Values from experiment

formula & method & saturation magnetisation [T] \\
\hline
Co (293 K) & experiment & 1.787 \\
MnBi & experiment & 0.848 \\
Ni (extrapolated to 0 K, 0 K) & experiment & 0.635 \\
Ba2Co2Fe12O22 (293 K) & experiment & 0.235 \\
Fe3B & experiment & 1.7 \\
Sm2Fe17N2.7 & experiment & 1.5 \\
Co (P63/mmc, hcp, bulk) & experiment & 1.812 \\
Y0.9Gd1.5Yb0.6Fe4.5Al0.5O12 (Ia-3d, film, garnet, 298 K) & experiment & 0.0186 \\